Measured properties

Na9(SO4)4(IO3) (at 589 nm, hectorfloresite, greatest principal value) by measurement -> refractive index 1.5
VOSO4 (at 589 nm, middle principal value) by measurement -> refractive index 1.8
SiO2 (quartz, visible light, exact wavelength uncertain, in the basal plane) by measurement -> refractive index 1.5
CuSO4(H2O)7 (at 589 nm, boothite, greatest principal value) by measurement -> refractive index 1.5
LiF (average index) by measurement -> refractive index 1.4
LiCaAlF6 (P-31c, at 589 nm, colquiriite, along c) by measurement -> refractive index 1.4
KB5O8(H2O)4 (at 400 nm, least principal value) by measurement -> refractive index 1.4
CsCr(SO4)2(H2O)12 (at 589 nm, alum, 279 to 285 K) by measurement -> refractive index 1.5
GaP (at 632.8 nm) by measurement -> refractive index 3.3
CaF2 (polycrystal, at 587.6 nm, hot-pressed) by measurement -> refractive index 1.4
GaAs (near band-gap wavelength) by measurement -> refractive index 3.6
Al0.2Ga0.8As (at 850 nm) by measurement -> refractive index 3.4
KAlSi3O8 (P-1, at 589 nm, microcline, natural, Pellotsalo, middle principal value) by measurement -> refractive index 1.5
Pt(NH3)2Cl2 (isomer with NH3 trans to Cl, greatest principal value) by measurement -> refractive index 1.8
NaF (at 2200 nm) by measurement -> refractive index 1.3
Li2CO3 (at 589 nm, greatest principal value) by measurement -> refractive index 1.6
ZnSe (F-43m, at 1000 nm, zincblende, 300 K) by measurement -> refractive index 2.5
NH4Na(SO4)(H2O)2 (P212121, at 589 nm, lecontite, least principal value) by measurement -> refractive index 1.4
Ti (film, at 2500 nm, indicative, varies with preparation) by measurement -> refractive index 4.6
ZnS (at 643 nm) by measurement -> refractive index 2.3
Ca(UO2)6O4(OH)6(H2O)8 (Pna21, at 589 nm, becquerelite, least principal value) by measurement -> refractive index 1.7
Mg2SiO4 (at 589 nm, forsterite, least principal value) by measurement -> refractive index 1.6
BeO (film, at 550 nm) by measurement -> refractive index 1.7
KHCO3 (P21/c, at 486.1 nm, kalicinite, least principal value) by measurement -> refractive index 1.4
As20Se80 (amorphous, at 1000 nm) by measurement -> refractive index 2.7
Ir (at 633 nm) by measurement -> refractive index 2.5
PbMoO4 (I41/a, at 577 nm, along c) by measurement -> refractive index 2.3
KNaCuSi4O10 (at 589 nm, litidionite, triclinic, single value) by measurement -> refractive index 1.6
P (at 589 nm, red, ditetragonal dipyramidal, in the basal plane) by measurement -> refractive index 2.7
Na2.88Ca1.12Al3.84Si8.16O24.28Cl0.72 (at 600 nm, scapolite, natural mineral, along c) by measurement -> refractive index 1.5
CaCO3 (R-3c, at 550 nm, calcite, along c) by measurement -> refractive index 1.5
BeO (at 9.993e+07 nm, microwave, at 3 GHz, in the basal plane) by measurement -> refractive index 2.6